compound, source, magnetic order
CoPt (CuAu type ordered), lab-measured, ferromagnetic
"Nd0.5Sr0.5MnO3 (CE-type, charge and orbital ordered, ferromagnetic at higher temperature)", lab-measured, antiferromagnetic
MnF2 (body-centred tetragonal Mn lattice), lab-measured, antiferromagnetic
"Fe0.65Ni0.35 (fcc, Invar, Fe-36%Ni)", lab-measured, ferromagnetic
(Cr0.9Mn0.1)2GeC (weak itinerant ferromagnet), lab-measured, ferromagnetic
SrFe12O19 (M-type hexaferrite), lab-measured, ferrimagnetic
"Sr2MoMnO6 (double perovskite, type II)", lab-measured, antiferromagnetic
"Mn3Rh (Pm-3m, cubic, noncollinear)", lab-measured, antiferromagnetic
NpC (antiferromagnetic between 220 and 320 K), lab-measured, ferromagnetic
GdI2 (bulk), lab-measured, ferromagnetic
Rb2NiF4 (uniaxial (Ising)), lab-measured, antiferromagnetic
GdCo4B, lab-measured, ferrimagnetic
EuPdSn, lab-measured, antiferromagnetic
K2FeF5 (quasi one-dimensional), lab-measured, antiferromagnetic
"HoAlO3 (orthorhombic, metastable phase)", lab-measured, antiferromagnetic
"GdFe2Ge2 (I4/mmm, polycrystal, ThCr2Si2 type, at low fields)", lab-measured, antiferromagnetic
"HoGa2 (P6/mmm, AlB2 type)", lab-measured, antiferromagnetic
KV(Cr(CN)6)(H2O)2, lab-measured, ferrimagnetic
"HfFe2 (P63/mmc, λ1 (MgZn2 type))", lab-measured, ferromagnetic
"MnCr2S2Se2 (Fd-3m, spinel)", lab-measured, ferrimagnetic
"Pt3Co (Pm-3m, L12, ordered)", lab-measured, ferromagnetic
"CoCl2(H2O)2 (C2/m, metamagnet)", lab-measured, antiferromagnetic
"Co1.2Fe0.8Ge0.5Ga0.5Mo3N (powder, 5 K)", lab-measured, antiferromagnetic
CoRb3Cl5, lab-measured, antiferromagnetic